Measured properties

Measurements on Sr2FeMoO6 (P4/mmm, double perovskite) yield a Curie temperature of 436 K.
By experiment, one obtains for Eu2SiO4 (orthorhombic) a Curie temperature of 7 K.
By experiment, one obtains for La0.67Sr0.33MnO3 a Curie temperature of 370 K.
Measurements on SmFe10.5V1.5 (I4/mmm, ThMn12 type) yield a Curie temperature of 620 K.
Measurements on Mn1.75Zn0.25SnO4 (Fd-3m, spinel, mean Mn valence 2.10) yield a Curie temperature of 48 K.
By experiment, one obtains for GdRh4B4 (P42/nmc, CeCo4B4 type) a Curie temperature of 5.8 K.
Measurements on BaNi2Al1.46Fe14.54O27 (polycrystal, W-type) yield a Curie temperature of 720 K.
By experiment, one obtains for GdN (Fm-3m, B1 (NaCl)) a Curie temperature of 60 K.
Measurements on BiMnO3 (perovskite, bulk) yield a Curie temperature of 105 K.
By experiment, one obtains for U2N2Bi (tetragonal) a Curie temperature of 160 K.
By experiment, one obtains for FePt (P4/mmm, CuAu type, ordered state) a Curie temperature of 750 K.
By experiment, one obtains for Ho3Fe5O12 (Ia-3d, garnet) a Curie temperature of 558 K.